| Compound | Band-gap energy (eV) |
|---|---|
| CaHg₃ | 0 |
| Hg₅In₂Te₈ | 0.7 |